Values from experiment

- Na0.396K0.005Mg0.537Ca0.550Fe0.072Cr0.022Ti0.007Mn0.001Al0.433Si1.971O6 (omphacite, hydrous, ~710 ppm water, 298 K): elastic constant C25 (experimental) 6 GPa
- NaAlSi3O8 (low albite, x2 parallel to b, x1 perpendicular to b and c): elastic constant C25 (experimental) -7.7 GPa